Reported measurements

Experiment gives Ca1.14Fe0.86SiO4 (Pnma, olivine) a density of 3.487 g/cm³.
Experiments find that Fe (nominal density) has a density of 7.87 g/cm³.
Experiment gives Si (high purity, 300 K) a density of 2.33 g/cm³.
Experiments find that TiO2 (I41/amd, anatase) has a density of 3.89 g/cm³.